LaCuOTe has a 2.31 eV bandgap.

CuGaSe0.75Te1.25 (Eg = 1.44 eV) is a semiconductor.